Researchers measured SiC (P63mc, at 620 nm, 6H, along c, 293 K) and found that its refractive index is 2.68.